Reported measurements

Researchers measured GeI2 and found that its cohesive energy is 2.3 eV per atom.

When Ti (α (hcp)) is measured, the cohesive energy is 4.8 eV per atom.